Laboratory data

When Al (99.99% purity, 293 to 773 K) is measured, the linear thermal expansion coefficient is 27.68 10⁻⁶/K.
When ZrO2 (approximate, 143 to 193 K) is measured, the linear thermal expansion coefficient is 2 10⁻⁶/K.
Researchers measured GaAs (600 K) and found that its linear thermal expansion coefficient is 6.59 10⁻⁶/K.
When Si3N4 is measured, the linear thermal expansion coefficient is 0.8 10⁻⁶/K.
When MgF2 (in the basal plane) is measured, the linear thermal expansion coefficient is 8.48 10⁻⁶/K.
When Si3N4 (ceramic, sintered, 293 to 1273 K) is measured, the linear thermal expansion coefficient is 3 10⁻⁶/K.
Researchers measured ZrO2 (tetragonal, mean over a temperature range) and found that its linear thermal expansion coefficient is 12 10⁻⁶/K.
Researchers measured Al2O3 (polycrystal, approximate mean value, 298 to 1273 K) and found that its linear thermal expansion coefficient is 8 10⁻⁶/K.
When Al (polycrystal, commercial purity 1100-O, annealed, 294 K) is measured, the linear thermal expansion coefficient is 23.2 10⁻⁶/K.
Researchers measured Cd (hcp, 273 to 373 K) and found that its linear thermal expansion coefficient is 30 10⁻⁶/K.
Researchers measured BaTiO3 (293 K) and found that its linear thermal expansion coefficient is 6.3 10⁻⁶/K.
Researchers measured I (along c, 293 K) and found that its linear thermal expansion coefficient is 34 10⁻⁶/K.